By experiment, one obtains for NaBi(MoO4)2 (I41/a, at 404.6 nm, scheelite type, in the basal plane) a refractive index of 2.509. Measurements on K0.36(NH4)0.64Al(SO4)2(H2O)12 (at 527 nm, alum, relative to air, 287 to 290 K) yield a refractive index of 1.4617. By experiment, one obtains for Pd2Si (at 399.9 nm, hexagonal, along c) a refractive index of 1.815. Measurements on MnAl2Si2O6(OH)4 (Ccce, at 589 nm, carpholite, least principal value) yield a refractive index of 1.62. By experiment, one obtains for ZnSe (at 2500 nm) a refractive index of 2.4. Measurements on TiO2 (at 589 nm, in the basal plane) yield a refractive index of 2.621. Measurements on Al2Be3Si6O18 (at 589 nm, beryl, aquamarine) yield a refractive index of 1.57. Measurements on Ce(SO4)2(H2O)8 (at 589 nm, greatest principal value) yield a refractive index of 1.567. By experiment, one obtains for RbIn(SO4)2(H2O)12 (at 656.3 nm, alum) a refractive index of 1.4613. Measurements on CdGeP2 (at 10600 nm, tetragonal, in the basal plane) yield a refractive index of 3.1422. By experiment, one obtains for Tl2Zn(SO4)2(H2O)6 (at 589 nm, monoclinic, greatest principal value) a refractive index of 1.6171. By experiment, one obtains for Mg4(OH)2(CO3)3(H2O)3 (at 589 nm, hydromagnesite, greatest principal value) a refractive index of 1.543.